When Cu2HgSnSe4 (tetragonal) is measured, the density is 6.45 g/cm³.

Researchers measured Mn3B7O13Cl (Pca21, chambersite) and found that its density is 3.48 g/cm³.

Researchers measured Pb5(PO4)3Cl (apatite, calculated from unit cell) and found that its density is 7.15 g/cm³.

Researchers measured NaFe3Al6Si6B3O30F (R3m, buergerite) and found that its density is 3.31 g/cm³.

When NaO2 (cubic, calculated from lattice constants) is measured, the density is 2.21 g/cm³.

Researchers measured WB (I41/amd, α, MoB type) and found that its density is 15.3 g/cm³.

Researchers measured Be2(OH)BO3 (hambergite, natural mineral) and found that its density is 2.35 g/cm³.

When SrO2(H2O)8 is measured, the density is 1.951 g/cm³.

When EuB6 (300 K) is measured, the density is 4.938 g/cm³.

Researchers measured NH3OHN5 (solid) and found that its density is 1.636 g/cm³.

When AgOCN is measured, the density is 4.09 g/cm³.

When SnO2 (P42/mnm, cassiterite, approximate specific gravity of mineral) is measured, the density is 7 g/cm³.

When Na2S(H2O)9 is measured, the density is 1.4 g/cm³.

When AlN (298 K) is measured, the density is 3.23 g/cm³.

Researchers measured Cr2Nb4Si5 (Ibam, Si5V6 type, X-ray density) and found that its density is 6.41 g/cm³.

When Zn3N2 (Ia-3, cubic, calculated from crystal structure) is measured, the density is 6.4 g/cm³.